Reported measurements

composition & method & activation energy of diffusion [kJ/mol] \\
\hline
Fe (Fm-3m, polycrystal, γ, for Cu, 1378 to 1483 K) & experiment & 305 \\
Ag (polycrystal, for Ag, 913 to 1073 K) & experiment & 190.5 \\
Cu (Fm-3m, fcc, for H) & experiment & 38.5 \\
InSb (for Ge, 600 to 770 K) & experiment & 91.5 \\
Pb (self-diffusion, for Pb) & experiment & 100 \\
Nb0.903Mo0.097 (for Nb, 1873 to 2373 K) & experiment & 527.5 \\
TbPO4 (I41/amd, zircon structure, 3He, synthetic, for He) & experiment & 125 \\
Ni (for N, 423 to 773 K) & experiment & 95.6 \\